composition & method & static permittivity \\
\hline
AgCl (290 K) & experiment & 11 \\
Ta2O5 (film, 298 K) & experiment & 23 \\
Ba2La4Ti5O18 (ceramic, at microwave frequency) & experiment & 46 \\
Ba2NaNb5O15 (along a) & experiment & 222 \\
LiNbO3 (unclamped, along c) & experiment & 29 \\
LiNbO3 (along c) & experiment & 26 \\
Al2O3 (ceramic, at 1 kHz, 99.9 wt% pure, 298 K) & experiment & 9.9 \\
C (Fd-3m, diamond, 298 K) & experiment & 5.9 \\